Experimental results

Researchers measured Sr2Nb10O27 and found that its density is 5.653 g/cm³. When NH4NO3 (γ, orthorhombic, phase stable 32.1-84.2 C, measurement temperature uncertain) is measured, the density is 1.661 g/cm³. Researchers measured YScS3 (Pna21, orthorhombic) and found that its density is 3.63 g/cm³. Researchers measured Bi (rhombohedral, 298 K) and found that its density is 9.8 g/cm³. When CdO (Fm-3m, powder, NaCl type, 305 K) is measured, the density is 8.238 g/cm³. When UO2TeO3 (schmitterite) is measured, the density is 6.88 g/cm³. When LiF (100 K) is measured, the density is 2.68 g/cm³. When BeO (ceramic, typical specific gravity) is measured, the density is 3 g/cm³. Researchers measured AgBr and found that its density is 6.44 g/cm³. Researchers measured Dy2Pb3Sn3S12 (orthorhombic, calculated from X-ray cell) and found that its density is 6.194 g/cm³. Researchers measured BaSnS2 (monoclinic, X-ray density) and found that its density is 4.6298 g/cm³. When AgO (P21/c, 298 K) is measured, the density is 7.44 g/cm³. Researchers measured CaF2 (Fm-3m, fluorite, approximate, 298 K) and found that its density is 3.18 g/cm³. Researchers measured CaCO3 (R-3c, calcite, at STP) and found that its density is 2.71 g/cm³. When RbAuCl4 is measured, the density is 4.02 g/cm³. When Ba(La0.67W0.33)O3 (perovskite, from unit-cell volume) is measured, the density is 7.129 g/cm³. When MgScBO4 (Pnma, warwickite) is measured, the density is 3.325 g/cm³. When Mg (approximate, given as specific gravity) is measured, the density is 1.7 g/cm³. Researchers measured NaCl (cubic, 298 K) and found that its density is 2.165 g/cm³. Researchers measured In2S and found that its density is 5.87 g/cm³. When NiAs (P63/mmc, niccolite) is measured, the density is 7.5 g/cm³. When UB2 (hexagonal) is measured, the density is 12.7 g/cm³. Researchers measured Nb2C (hexagonal close-packed L'3) and found that its density is 7.796 g/cm³. When PbO2 (298 K) is measured, the density is 9.38 g/cm³.